In the laboratory, Pd0.9V0.1 (for T) shows an activation energy of diffusion of 6.6 kcal/mol.

According to lab measurements, Ti (polycrystal, β, 98.94% pure, for Mo, 1373 to 1833 K) has an activation energy of diffusion of 51.3 kcal/mol.

In the laboratory, TaC (reactive diffusion forming the carbide, for C, 2488 to 3018 K) shows an activation energy of diffusion of 98.8 kcal/mol.

According to lab measurements, Zn0.9965Ag0.0035 (for Zn, in the basal plane, 618 to 693 K) has an activation energy of diffusion of 23.12 kcal/mol.

According to lab measurements, Fe0.92Si0.08 (α, chemical interdiffusion, for Si, 1073 to 1673 K) has an activation energy of diffusion of 59.4 kcal/mol.

According to lab measurements, V (for V) has an activation energy of diffusion of 91.5 kcal/mol.

In the laboratory, Ag (infinite dilution, for Zn) shows an activation energy of diffusion of 41.7 kcal/mol.

In the laboratory, MgO (doped with 0.53% Fe, for Mg) shows an activation energy of diffusion of 117 kcal/mol.